Reported measurements

Ru (P63/mmc, A3 (hexagonal closest-packed), for Ru-Ru) by measurement -> bond length 2.6 Å
CdSe (for Cd-Se) by measurement -> bond length 2.6 Å
PtSb2 (Pa-3, pyrite type, for Pt-Sb, 298 K) by measurement -> bond length 2.7 Å
ZrC (for Zr-C) by measurement -> bond length 2.3 Å
V5As2.74 (I4/mcm, W5Si3 type, shortest, in chains along c, for As-As) by measurement -> bond length 2.4 Å
MoS2 (P63/mmc, 2H, for Mo-S) by measurement -> bond length 2.4 Å
U(Co0.875Ni0.125)2Ge2 (I4/mmm, ThCr2Si2 type, for U-(Co,Ni)) by measurement -> bond length 3.2 Å
Cs2O2 (Immm, for O-O) by measurement -> bond length 1.5 Å
MnTiO3 (R3c, LiNbO3 structure (MnTiO3 II), for Mn-O) by measurement -> bond length 2.1 Å
Sr (β, hcp, for Sr-Sr, 521 K) by measurement -> bond length 4.3 Å
SrCdBi2 (I4/mmm, SrZnBi2 type, for Cd-Bi) by measurement -> bond length 3 Å
LaSrAlO4 (apical Al-O bond of elongated octahedron, for Al-O, along c) by measurement -> bond length 2 Å
Ca3Si3O8(OH)2 (rosenhahnite, average over Ca coordination polyhedra, for Ca-O) by measurement -> bond length 2.4 Å
MnCrO4 (basal O of MnO6 octahedron, for Mn-O) by measurement -> bond length 2.1 Å
Pb3O4 (P42/mbc, minium, Pb(IV)-O, two shorter bonds, for Pb-O) by measurement -> bond length 2.1 Å
Si2N2O (Cmc21, orthorhombic, shortest of three Si-N bonds, for Si-N) by measurement -> bond length 1.7 Å
LiNbO3 (three longer bonds of distorted NbO6 octahedron, for Nb-O) by measurement -> bond length 2.1 Å
Ba2YCu3O7 (Pmmm, orthorhombic, Ba-O(1), for Ba-O, 298 K) by measurement -> bond length 2.7 Å
RuO2 (longer of two Ru-O distances, 4 neighbours, for Ru-O) by measurement -> bond length 2 Å
KCuF3 (I4/mcm, tetragonal perovskite, shortest of three Cu-F distances in Jahn-Teller distorted octahedron, for Cu-F, 295 K) by measurement -> bond length 1.9 Å
MnP (Pnma, MnP type, for P-P) by measurement -> bond length 2.7 Å
AgCuSe (orthorhombic, for Cu-Ag) by measurement -> bond length 3 Å
Ba1.14Mo8O16 (triclinic, Mo(2)-O(1'), regular clusters, for Mo-O) by measurement -> bond length 2.1 Å
Kr (solid, for Kr-Kr, 4 K) by measurement -> bond length 4 Å
Ca3Si3O8(OH)2 (rosenhahnite, average over silicate tetrahedra, for Si-O) by measurement -> bond length 1.6 Å
Rb2Pt(CN)4Cl0.27(H2O)3 (powder, monoclinic, for Pt-Pt) by measurement -> bond length 2.9 Å
Cu(NH3)2(SCN)2 (Pnma, average of four bonds, for Cu-N) by measurement -> bond length 2 Å
Cr3B4 (Immm, orthorhombic Cr3B4 type, for B-B) by measurement -> bond length 1.7 Å
V4C3 (R-3m, ζ, for V-C) by measurement -> bond length 2 Å
Mn3Zn0.41Ag0.41N (for Mn-N, 295 K) by measurement -> bond length 2 Å
Dy2OSe2 (P21/c, monoclinic, Dy2 site, single shortest Dy-O distance, for Dy-O) by measurement -> bond length 2.3 Å
LiAs (P21/c, LiAs type, monoclinic, shorter of two alternating chain distances, for As-As) by measurement -> bond length 2.5 Å